Reported measurements

## Na2BaMnTiB2Si6O20 (P6/m, tienshanite)
Experimental results
density: 3.29 g/cm³

## Al7O3(BO3)(SiO4)3 (dumortierite, specific gravity)
Experimental results
density: 3.41 g/cm³

## LiAlSi2O6 (C2/c, spodumene)
Experimental results
density: 3.16 g/cm³

## Fe0.98Si0.02 (1 wt% Si steel)
Experimental results
density: 7.8 g/cm³

## KAlSi3O8 (C2/m, sanidine)
Experimental results
density: 2.578 g/cm³

## Te (298 K)
Experimental results
density: 6.25 g/cm³

## C (graphite, highly ordered pyrolytic graphite)
Experimental results
density: 2.26 g/cm³

## (NH4)3(ClO4)(CrO4)
Experimental results
density: 1.995 g/cm³

## NaAl3(PO4)2(OH)4 (brazilianite, monoclinic, calculated from X-ray cell)
Experimental results
density: 2.989 g/cm³

## KCu3(SO4)2OCl (Pna21, kamchatkite, measured specific gravity)
Experimental results
density: 3.48 g/cm³

## NOClO4(H2O) (orthorhombic)
Experimental results
density: 2.169 g/cm³

## PuP (theoretical (full) density)
Experimental results
density: 9.9 g/cm³

## Pb (technically pure)
Experimental results
density: 11.3 g/cm³

## BaB6 (theoretical density)
Experimental results
density: 4.35 g/cm³

## Al(UO2)3O(PO4)2(OH)(H2O)7 (upalite, monoclinic, calculated from X-ray cell)
Experimental results
density: 3.94 g/cm³

## KCa4F(Si4O10)2(H2O)8 (apophyllite)
Experimental results
density: 2.36 g/cm³